Laboratory data

Q: What density has been measured for CuAl4(SO4)(OH)12(H2O)3 (P21, chalcoalumite)?
A: 2.2 g/cm³.

Task: give the experimental result for CaMg0.88Fe0.12Si2O6 (clinopyroxene).
Answer: density 3.3 g/cm³

Task: give the experimental result for SmSO4 (Pnma, BaSO4 type, X-ray density).
Answer: density 5.2 g/cm³

Q: What density has been measured for Mg7(SiO4)3F2 (humite)?
A: 3.2 g/cm³.

Task: give the experimental result for Cs4PdAu2Cl12 (cubic).
Answer: density 4.2 g/cm³

Task: give the experimental result for Cu5(VO4)2O2 (P21/c, stoiberite, synthetic, specific gravity).
Answer: density 5 g/cm³

Task: give the experimental result for Li4SiO4 (orthorhombic, 298 K).
Answer: density 2.4 g/cm³

Task: give the experimental result for S (α, 273 K).
Answer: density 2 g/cm³

Task: give the experimental result for CaCO3 (calcite, approximate, natural mineral).
Answer: density 2.7 g/cm³

Task: give the experimental result for Re (573 K).
Answer: density 21 g/cm³

Task: give the experimental result for Th (Fm-3m, fcc, 293 K).
Answer: density 12 g/cm³

Task: give the experimental result for Cu (600 K).
Answer: density 8.8 g/cm³

Task: give the experimental result for SiO2 (α-quartz, high-temperature form, stable above 573 C).
Answer: density 2.5 g/cm³

Q: What density has been measured for Pd1.99As0.81Bi0.20 (palladobismutharsenide, calculated from X-ray cell)?
A: 11 g/cm³.

Q: What density has been measured for Ba6Ga2SnSe11 (monoclinic, calculated from X-ray cell)?
A: 5.2 g/cm³.

Task: give the experimental result for Mg3P2.
Answer: density 2.1 g/cm³

Task: give the experimental result for Cu2SnS3 (tetragonal, X-ray density).
Answer: density 4.7 g/cm³

Q: What density has been measured for CaF2 (273.1 K)?
A: 3.2 g/cm³.

Q: What density has been measured for ZrC (X-ray (theoretical) density)?
A: 6.7 g/cm³.

Task: give the experimental result for Mg (solid at the melting point, 923 K).
Answer: density 1.6 g/cm³

Task: give the experimental result for LaMg0.5Ru0.5O3 (perovskite, X-ray density).
Answer: density 6.7 g/cm³

Q: What density has been measured for S (S6 rings)?
A: 2.2 g/cm³.

Q: What density has been measured for Na9Sb(Ge2S6)2 (monoclinic, calculated from X-ray cell)?
A: 2.9 g/cm³.

Q: What density has been measured for As2O3 (arsenolite, molecular As4O6 form)?
A: 3.9 g/cm³.